Values from experiment

Measurements on Fe3O4 (298.15 K) yield a heat capacity of 150.7 J/(mol K).

Measurements on Pd (fcc, 273 K) yield a heat capacity of 25.8 J/(mol K).

By experiment, one obtains for Si3N4 (amorphous, film, 300 K) a heat capacity of 100 J/(mol K).

Measurements on P (yellow (white) phosphorus, 298.15 K) yield a heat capacity of 23.84 J/(mol K).

Measurements on CsI (298.15 K) yield a heat capacity of 52.59 J/(mol K).

By experiment, one obtains for Tl (290 to 370 K) a heat capacity of 27.8 J/(mol K).

Measurements on Na (283 K) yield a heat capacity of 28.6 J/(mol K).

Measurements on Pb (normal conditions) yield a heat capacity of 26.9 J/(mol K).

By experiment, one obtains for CaCO3 (calcite) a heat capacity of 85.6 J/(mol K).

Measurements on Zn (hexagonal) yield a heat capacity of 25.47 J/(mol K).

Measurements on Sb2O4 (298 K) yield a heat capacity of 115 J/(mol K).

Measurements on Ho2O3 (powder, 302.21 K) yield a heat capacity of 115.3 J/(mol K).

By experiment, one obtains for MoSe2 (298.15 K) a heat capacity of 70.584 J/(mol K).

By experiment, one obtains for Ti (mean over 0 to 100 C, 273 to 373 K) a heat capacity of 24.9 J/(mol K).

Measurements on PbO (yellow, 298 K) yield a heat capacity of 45.86 J/(mol K).

By experiment, one obtains for Ce (mean over range, 273 to 373 K) a heat capacity of 26.4 J/(mol K).

Measurements on UO2 (cubic) yield a heat capacity of 63.3 J/(mol K).

By experiment, one obtains for SiC (P63mc, 6H, 300 K) a heat capacity of 28.6 J/(mol K).

Measurements on ZnSO4(H2O)7 (298 K) yield a heat capacity of 379.15 J/(mol K).

Measurements on Cr (273 K) yield a heat capacity of 22.8 J/(mol K).

By experiment, one obtains for Cu (mean Cp over the temperature range, 288 to 373 K) a heat capacity of 24.7 J/(mol K).

By experiment, one obtains for BeO a heat capacity of 25.64 J/(mol K).

By experiment, one obtains for CaTiO3 (perovskite, 298 K) a heat capacity of 97.65 J/(mol K).

By experiment, one obtains for (NH4)3Al5(PO4)8H6(H2O)18 (ammonium taranakite, 298 K) a heat capacity of 1592 J/(mol K).

Measurements on Sm (rhombohedral) yield a heat capacity of 30 J/(mol K).

Measurements on Al2O3 (R-3c, sapphire, 298 K) yield a heat capacity of 77.9 J/(mol K).

Measurements on U4O9 yield a heat capacity of 292.14 J/(mol K).

Measurements on Al2O3 (mean over range, 273 to 373 K) yield a heat capacity of 78.5 J/(mol K).

By experiment, one obtains for KH2PO4 (I-42d) a heat capacity of 120 J/(mol K).

Measurements on MnCl2 (298 K) yield a heat capacity of 72.9 J/(mol K).

Measurements on Ag (mean over the range, 273 to 373 K) yield a heat capacity of 24.4 J/(mol K).

By experiment, one obtains for LiOH (298 K) a heat capacity of 50 J/(mol K).